## MgO (periclase, 298 K)
Experimental results
shear modulus: 130.3 GPa

## RbCl (Fm-3m, rock salt, Hill average of single-crystal elastic constants, 300 K)
Experimental results
shear modulus: 7.64 GPa

## Al (polycrystal)
Experimental results
shear modulus: 23.7 GPa

## AlAs (F-43m)
Experimental results
shear modulus: 44 GPa

## TiB2 (P6/mmm, 300 K)
Experimental results
shear modulus: 230 GPa

## Cu (quasi-isotropic, 298 K)
Experimental results
shear modulus: 45.07 GPa

## Si (along [111])
Experimental results
shear modulus: 58 GPa

## Fe2SiO4 (fayalite (olivine), isotropic average, 298 K)
Experimental results
shear modulus: 50.7 GPa